Laboratory data

formula	thermal conductivity (experimental) [W/(m K)]
PuO2 (ceramic, sintered, zero porosity, 700 K)	4.2